Measured properties

As measured, Al (isothermal, converted from measured adiabatic value, 293 K) is found to have a bulk modulus of 73.17 GPa.